Measured properties

BaTi0.91Ge0.09O3 (P4mm, ceramic, tetragonal perovskite) | measured | unit cell a = 3.99 Å, c = 4.031 Å
Nd (Im-3m, β, bcc, high-temperature phase, above 855 C) | measured | unit cell a = 4.13 Å
Pt3Zr (Pm-3m) | measured | unit cell a = 3.99 Å
Y2Zr2O7 | measured | unit cell a = 10.38 Å
YBa2Cu3O7 | measured | unit cell a = 3.82 Å, b = 3.89 Å, c = 11.67 Å
PbI2 (polytype (11)) | measured | unit cell a = 4.54 Å
Cu2Sn4S9 (cubic) | measured | unit cell a = 10.4 Å
Lu2S3 (Al2O3 type) | measured | unit cell a = 6.73 Å, c = 18.21 Å
CaNa2P2O7(H2O)4 (canaphite) | measured | unit cell a = 5.673 Å, b = 8.48 Å, c = 10.529 Å
Li1.10Co0.2Ni0.8O2 (R-3m, powder, α-NaFeO2 type, nominal Li content) | measured | unit cell a = 2.867 Å, c = 14.166 Å
PbZnP2O7 (form I, alpha-Ca2P2O7 type) | measured | unit cell b = 8.294 Å, c = 12.847 Å
Na2Ta4O11 (R-3c, natrotantite) | measured | unit cell a = 6.209 Å, c = 36.619 Å
Mo (powder, 180 K) | measured | unit cell a = 3.145 Å
Fe7Se8 (P31) | measured | unit cell a = 7.21 Å, c = 17.6 Å
TlBa2CaCu2O7 (tetragonal) | measured | unit cell c = 12.7 Å
GeBi6Te10 (trigonal) | measured | unit cell a = 4.359 Å, c = 102.01 Å